{"formula": "Cu (Debye function fit to specific heat, calorimetric)", "source": "measured", "Debye temperature [K]": 315}
{"formula": "Fe0.995Mo0.005 (minor C, Si, Mn, 0.27% Ni impurities, elastic, 298 K)", "source": "measured", "Debye temperature [K]": 475}